Values from experiment

By experiment, one obtains for BaBe(PO4)F (babefphite) a density of 4.31 g/cm³.